As measured, Cu is found to have a bulk modulus of 130 GPa.
As measured, Ni (Fm-3m) is found to have a bulk modulus of 190.3 GPa.
Ni (cubic, derived from single-crystal elastic constants, 298 K) was studied experimentally, and its bulk modulus equals 190 GPa.
As measured, Co74Fe6B20 (amorphous, metallic glass, derived from measured elastic constants, 298 K) is found to have a bulk modulus of 162 GPa.
As measured, KCl (sylvite, isotropic polycrystalline average) is found to have a bulk modulus of 17.4 GPa.
GaP (F-43m, zincblende) was studied experimentally, and its bulk modulus equals 87.4 GPa.
As measured, Ca8(WO4)2Al12O24 (sodalite type) is found to have a bulk modulus of 59 GPa.
Te (isothermal) was studied experimentally, and its bulk modulus equals 18.242 GPa.
As measured, C60 (sc, 152 K) is found to have a bulk modulus of 10.27 GPa.
As measured, C (Fd-3m, diamond, adiabatic, 298 K) is found to have a bulk modulus of 443 GPa.
FeSi (isothermal, K' fixed at 4.0) was studied experimentally, and its bulk modulus equals 172 GPa.
As measured, CsBr (from single-crystal elastic constants, 220 K) is found to have a bulk modulus of 16.2 GPa.
As measured, NbO2 (tetragonal, isothermal, Hill average from single-crystal constants, 296 K) is found to have a bulk modulus of 234.19 GPa.
Te0.068Se0.932 (amorphous) was studied experimentally, and its bulk modulus equals 9.87 GPa.
As measured, Pb is found to have a bulk modulus of 41 GPa.
As measured, MgO (periclase, 298 K) is found to have a bulk modulus of 162 GPa.
MgSiO3 (perovskite, adiabatic, 298 K) was studied experimentally, and its bulk modulus equals 264 GPa.
As measured, WC (P-6m2, WC type) is found to have a bulk modulus of 384 GPa.
Al6Si2O13 (ceramic, mullite, void-free value, corrected for porosity) was studied experimentally, and its bulk modulus equals 173.9 GPa.
CaSO4(H2O)2 (gypsum) was studied experimentally, and its bulk modulus equals 40 GPa.
BAs was studied experimentally, and its bulk modulus equals 142 GPa.
As measured, TlBF4 is found to have a bulk modulus of 16.8 GPa.
Pu (monoclinic) was studied experimentally, and its bulk modulus equals 53.5 GPa.
As measured, Ag (from single-crystal elastic constants) is found to have a bulk modulus of 99.3 GPa.